Laboratory data

[lab-measured] NiSe (mäkinenite): unit cell = a = 10.01 Å
[lab-measured] Ca2Al2SiO7 (gehlenite, melilite type): unit cell = a = 7.69 Å, c = 5.07 Å
[lab-measured] CaS (Fm-3m, rock salt, 298 K): unit cell = a = 5.69 Å
[lab-measured] Cu2HgSnS4 (tetragonal): unit cell = a = 5.57 Å
[lab-measured] Na2ZrSi3O9(H2O)2 (catapleiite): unit cell = a = 7.4 Å, c = 10.05 Å
[lab-measured] RbSH (Fm-3m, β (rock salt), 470 K): unit cell = a = 6.94 Å
[lab-measured] WO3 (orthorhombic, phase stable 623 to 1013 K): unit cell = a = 7.38 Å, b = 7.51 Å, c = 3.85 Å
[lab-measured] LaMg3 (cubic): unit cell = a = 7.5 Å
[lab-measured] PbCO3 (oP20): unit cell = a = 5.19 Å
[lab-measured] AgAlS2 (I-42d, chalcopyrite): unit cell = a = 5.7 Å, c = 10.26 Å
[lab-measured] CeCO3F (P-62c, bastnaesite): unit cell = a = 7.14 Å, c = 9.81 Å
[lab-measured] Na2Te2O5(H2O)2: unit cell = a = 11.63 Å, b = 5.61 Å, c = 6.19 Å
[lab-measured] Ga2Mg5 (Ga2Mg5 type): unit cell = b = 7.02 Å
[lab-measured] HgS (F-43m, β, zinc blende, 298 K): unit cell = a = 5.85 Å
[lab-measured] RbI (calculated from density assuming 4 formula units per cubic cell, Avogadro number 6.2e23): unit cell = a = 7.33 Å
[lab-measured] Ba2Si3O8: unit cell = a = 12.46 Å, b = 4.69 Å, c = 13.95 Å
[lab-measured] Bi2S3 (bismuthinite): unit cell = a = 3.98 Å, b = 11.15 Å, c = 11.3 Å
[lab-measured] TbS (Fm-3m, NaCl type): unit cell = a = 5.52 Å
[lab-measured] Mg3Si4O10(OH)2 (talc): unit cell = a = 5.29 Å
[lab-measured] Gd2OSe2 (orthorhombic): unit cell = a = 16.05 Å, b = 3.94 Å, c = 7.03 Å
[lab-measured] Ni0.8Zn0.2Fe2O4 (Fd-3m, powder, spinel, sol-gel, calcined at 750 °C): unit cell = a = 8.4 Å
[lab-measured] Co2P4O12(H2O)8: unit cell = a = 8.77 Å, b = 6.86 Å, c = 7.27 Å
[lab-measured] RuAsS (arsenopyrite type, 298 K): unit cell = a = 5.93 Å
[lab-measured] In2O3 (film, cubic, spray-pyrolysed, 0.025 mol/l In in solution): unit cell = a = 10.12 Å